- SiO2 (β-quartz, Hill average from single-crystal constants, 1000 K): shear modulus (lab-measured) 40.83 GPa
- Zn (P63/mmc, hcp): shear modulus (lab-measured) 37.27 GPa
- Ti (polycrystal): shear modulus (lab-measured) 40.6 GPa
- BaF2 (Fm-3m, fluorite, Hill average, 298 K): shear modulus (lab-measured) 25.5 GPa
- Pt (polycrystal, pure, cast, 291 K): shear modulus (lab-measured) 61 GPa
- Zn: shear modulus (lab-measured) 38.1 GPa
- Si3N4 (ceramic, hot-pressed, porosity below 0.1%): shear modulus (lab-measured) 120 GPa
- Al2O3 (ceramic, extrapolated to zero porosity): shear modulus (lab-measured) 163 GPa
- Al (zero-point value, 0 K): shear modulus (lab-measured) 30.5 GPa
- GaAs (F-43m): shear modulus (lab-measured) 46.6 GPa
- Al2O3 (isotropic average, 300 K): shear modulus (lab-measured) 163 GPa
- Zr (hcp): shear modulus (lab-measured) 36.8 GPa
- Al (bulk): shear modulus (lab-measured) 26 GPa
- In: shear modulus (lab-measured) 3.68 GPa
- Al (single-crystal modulus for specimen axis along the given direction, along [111]): shear modulus (lab-measured) 24.52 GPa
- Fe (298 K): shear modulus (lab-measured) 78 GPa